Laboratory data

## FeSb2O4 (P42/mbc, powder)
Measured results
Néel temperature: 46 K

## Mn0.95Cu0.05
Measured results
Néel temperature: 578 K

## Eu (cubic)
Measured results
Néel temperature: 87 K

## La2CuO4 (orthorhombic, stoichiometric, approximate)
Measured results
Néel temperature: 300 K

## BiFe0.5Mn0.5O3 (orthorhombic perovskite, synthesized at high pressure)
Measured results
Néel temperature: 240 K

## NpPt3 (approximate, sample 1)
Measured results
Néel temperature: 29 K

## FeO (fcc magnetic ion lattice)
Measured results
Néel temperature: 198 K

## CaCo2P2 (I4/mmm, powder, ThCr2Si2 type, collapsed tetragonal, approximate, commensurate A-type order)
Measured results
Néel temperature: 80 K

## CoO (cubic (fcc))
Measured results
Néel temperature: 291 K

## NdRh4B4 (upper of two magnetic transitions, modulation along [100])
Measured results
Néel temperature: 1.5 K

## MnS (α)
Measured results
Néel temperature: 152 K

## UPd2Al3 (hexagonal)
Measured results
Néel temperature: 14.3 K